According to lab measurements, CdTe (polycrystal, 288 to 303 K) has a linear thermal expansion coefficient of 5.3 10⁻⁶/K.